Reported measurements

[experimental] ZnO (298.15 K): formation enthalpy = -350 kJ/mol
[experimental] MoS2 (P63/mmc, 2H, 298 K): formation enthalpy = -276 kJ/mol
[experimental] HgO (red, 298 K): formation enthalpy = -91 kJ/mol
[experimental] H0.72VO2.5 (298 K): formation enthalpy = -835 kJ/mol
[experimental] AlCl3 (298 K): formation enthalpy = -706 kJ/mol
[experimental] Na4P2O7(H2O)10 (298 K): formation enthalpy = -6140 kJ/mol
[experimental] Cu6Sn5 (NiAs type): formation enthalpy = -67 kJ/mol
[experimental] NiI2 (298 K): formation enthalpy = -86 kJ/mol
[experimental] OsO4 (298 K): formation enthalpy = -385 kJ/mol
[experimental] NH4Br (cubic, 298 K): formation enthalpy = -270 kJ/mol
[experimental] Ag2CO3 (monoclinic, 298 K): formation enthalpy = -506 kJ/mol
[experimental] SbF3 (298 K): formation enthalpy = -909 kJ/mol